LiNbO3 (d22) was studied experimentally, and its second-harmonic coefficient equals 2.4 pm/V. As measured, TeO2 (P41212, at 1328 nm, α, d14) is found to have a second-harmonic coefficient of 0.36 pm/V. Li2SO4(H2O) (d34) was studied experimentally, and its second-harmonic coefficient equals 0.15 pm/V. MgBaF4 (at 1064.2 nm, d33, sign undetermined, measured relative to KDP d36) was studied experimentally, and its second-harmonic coefficient equals 0.009 pm/V. As measured, LiNbO3 (d33, approximate value) is found to have a second-harmonic coefficient of 30 pm/V. As measured, LiNbO3 (d31) is found to have a second-harmonic coefficient of -4.6 pm/V. BaB2O4 (R3c, β, d16) was studied experimentally, and its second-harmonic coefficient equals -2.3 pm/V. LiNbO3 (at 1058.2 nm, trigonal, d22) was studied experimentally, and its second-harmonic coefficient equals 2.58 pm/V.